Measured properties

In the laboratory, N2H5I shows a melting point of 127 °C.
In the laboratory, SeF6 shows a melting point of -35 °C.
According to lab measurements, Na5P3O10 (incongruent, forms sodium pyrophosphate) has a melting point of 622 °C.
In the laboratory, SrSi2 shows a melting point of 1150 °C.
In the laboratory, GdTe shows a melting point of 1870 °C.
In the laboratory, UO2 (Fm-3m, fluorite, approximate) shows a melting point of 2800 °C.
According to lab measurements, Bi (metallic) has a melting point of 271 °C.
In the laboratory, Cu0.53Pd0.47 (solidus) shows a melting point of 1200 °C.
In the laboratory, TiO2 (approximate) shows a melting point of 1850 °C.
In the laboratory, Cu (film, electroless deposit) shows a melting point of 1080 °C.
According to lab measurements, MoSi2 (β, hexagonal, congruent) has a melting point of 2020 °C.
According to lab measurements, SiO2 (listed for quartz, which converts to cristobalite or tridymite before melting) has a melting point of 1710 °C.
According to lab measurements, Sn (white) has a melting point of 233 °C.
In the laboratory, Se shows a melting point of 218 °C.
According to lab measurements, Au(OTeF5)3 has a melting point of 128 °C.
According to lab measurements, Pt (fcc) has a melting point of 1770 °C.
In the laboratory, CsN(NO2)2 shows a melting point of 87 °C.
According to lab measurements, Mo (approximate, rounded value) has a melting point of 2600 °C.
In the laboratory, CaAl2Si2O8 (anorthite, triclinic) shows a melting point of 1550 °C.
In the laboratory, Na2WO4 shows a melting point of 700 °C.
In the laboratory, HgCl2 (Pnma) shows a melting point of 278 °C.
According to lab measurements, Al(NO3)3(H2O)9 has a melting point of 73 °C.
In the laboratory, P4O6 shows a melting point of 21 °C.
In the laboratory, Pd (freezing point) shows a melting point of 1550 °C.
According to lab measurements, P4S3 (orthorhombic) has a melting point of 174 °C.
In the laboratory, RbAl(SO4)2(H2O)12 (cubic) shows a melting point of 99 °C.
According to lab measurements, Y2S3 has a melting point of 1920 °C.
In the laboratory, Al2O3 (ceramic, α, transparent, 99.9% pure) shows a melting point of 2040 °C.
In the laboratory, Rh0.793Co0.207 shows a melting point of 1760 °C.
According to lab measurements, CrI2 has a melting point of 868 °C.
In the laboratory, Ca0.15Zr0.85O1.85 shows a melting point of 2550 °C.
According to lab measurements, TiN (cubic) has a melting point of 2950 °C.